{"formula": "HgTe (F-43m, zincblende, to cinnabar structure)", "source": "experimental", "transition pressure [GPa]": 1.4}